Values from experiment

## Ca5(SiO4)2(CO3) (at 589 nm, spurrite)
Experimental results
birefringence: 0.039

## Al(OH)3 (gibbsite)
Experimental results
birefringence: 0.021

## CaWO4 (I41/a, at 589 nm, scheelite, natural)
Experimental results
birefringence: 0.016

## Fe3B7O13I (boracite, switchable, sign reverses on 180° ferroelectric switching, light along polar axis, 298 K)
Experimental results
birefringence: 0.002

## MnCO3 (at 589 nm, rhodochrosite)
Experimental results
birefringence: 0.21

## CsLiBe2Al2Si6O18 (at 589 nm, pezzottaite)
Experimental results
birefringence: 0.009

## CuAl6(PO4)4(OH)8(H2O)4 (turquoise, natural gem mineral)
Experimental results
birefringence: 0.04

## Al2O3 (R-3c, at 589 nm, corundum, sapphire)
Experimental results
birefringence: 0.008

## Mg3B7O13Cl (boracite)
Experimental results
birefringence: 0.01

## S (at 589 nm, α, orthorhombic)
Experimental results
birefringence: 0.287

## SnO2 (P42/mnm, at 589 nm, cassiterite, uniaxial positive)
Experimental results
birefringence: 0.09

## SrSO4 (at 589 nm, celestine)
Experimental results
birefringence: 0.009